## Mg1.1Fe1.85Sb0.05O4 (Fd-3m, polycrystal, spinel)
Measured results
unit cell: a = 8.396 Å

## Ag3Pb2Sb3S8 (diaphorite, orthorhombic)
Measured results
unit cell: c = 5.89 Å